{"formula": "CdS (chemically prepared surface, with Ag, 300 K)", "source": "lab-measured", "Schottky barrier for electrons [eV]": 0.35}
{"formula": "ZnO (N2O plasma treated, ideality factor 2.0, with Pd)", "source": "lab-measured", "Schottky barrier for electrons [eV]": 0.6}
{"formula": "Si ((100) face, unetched control, effective barrier, ideality factor 1.2, with Au, 298 K)", "source": "lab-measured", "Schottky barrier for electrons [eV]": 0.78}
{"formula": "SiC (film, (0001) face, 1.4e+18 carriers per cm³, 6H, n-type epilayer, Si-face, as-deposited Ti/TiN/Pt contact, with Ti)", "source": "lab-measured", "Schottky barrier for electrons [eV]": 0.82}
{"formula": "GaAs (n-type, with Au, 300 K)", "source": "lab-measured", "Schottky barrier for electrons [eV]": 0.89}
{"formula": "SiC (P63mc, 4H, n-type, after 500 C anneal, with Ti0.58W0.42)", "source": "lab-measured", "Schottky barrier for electrons [eV]": 1.19}
{"formula": "GaN (chemically cleaned, air-exposed surface, with Pd)", "source": "lab-measured", "Schottky barrier for electrons [eV]": 1.9}